Measured properties

KNbO3 (Pm-3m, cubic, high-temperature cubic phase) by measurement -> elastic constant C12 80 GPa
Fe (Im-3m, bcc) by measurement -> elastic constant C12 141 GPa
LiIO3 (hexagonal, constant electric field, 298 K) by measurement -> elastic constant C12 32 GPa
Fe (Fm-3m, fcc, 1428 K) by measurement -> elastic constant C12 122 GPa
Au (Fm-3m, fcc, 298 K) by measurement -> elastic constant C12 163 GPa
CaO (lime, 298 K) by measurement -> elastic constant C12 60 GPa
La1.86Sr0.14CuO4 (297 K) by measurement -> elastic constant C12 48 GPa
Al2O3 (R-3c, corundum) by measurement -> elastic constant C12 163 GPa